Laboratory data

composition, source, melting point [°C]
Lu3Al5O12 (Ce-doped), lab-measured, 2043
Ba5Zn6F22 (incongruent), lab-measured, 775
BeO (whiskers), lab-measured, 2550
Se, lab-measured, 220.1
Ag2WO4, lab-measured, 620
Sr3(PO4)2, lab-measured, 1770
Re, lab-measured, 3186
SF6, lab-measured, -51
Os (hexagonal), lab-measured, 3030
Mo (approximate), lab-measured, 2620
KTaOCl4, lab-measured, 625
"CuIn3Te5 (F-43m, sphalerite)", lab-measured, 772
Pu3Si5, lab-measured, 1646
Fe2O3, lab-measured, 1570
Rb2ZrI6, lab-measured, 737
"UAl4 (orthorhombic, incongruent, peritectic)", lab-measured, 730
NaNbO3 (orthorhombic perovskite), lab-measured, 1422
"Ni(NO3)2(H2O)4 (congruent, in metastable region)", lab-measured, 93
"NH4NO3 (powder, I, commercial powder)", lab-measured, 169.8
LiHg, lab-measured, 590
NbC (fcc), lab-measured, 3615
ThC2 (α), lab-measured, 2655
TiN (face-centred cubic), lab-measured, 2950
S4(NH)4, lab-measured, 145
Pb5(PO4)3Cl, lab-measured, 1156
"Ho (P63/mmc, hcp)", lab-measured, 1474
"Ta2O5 (α, tetragonal)", lab-measured, 1872
"Zn0.09Ga0.91As0.91Se0.09 (congruent, azeotropic composition of ZnSe-GaAs)", lab-measured, 1233
"La3Ga5.5Ta0.5O14 (P321, Ca3Ga2Ge4O14 type, approximate, congruent)", lab-measured, 1500
PtY, lab-measured, 1595
InHg5, lab-measured, -13.2
Pb3Sb2S6 (incongruent), lab-measured, 647